Measured properties

Experiments find that HgBa2CaCu2O6 (Hg-1212, tetragonal) has a superconducting temperature of 128 K.
Experiments find that Nb (high purity, resistance ratio 16500) has a superconducting temperature of 9.2 K.
Experiment gives UPt3 (onset of upper superconducting phase) a superconducting temperature of 0.5 K.
Experiment gives ErMo6S8 (hR15 (Mo6PbS8)) a superconducting temperature of 2.2 K.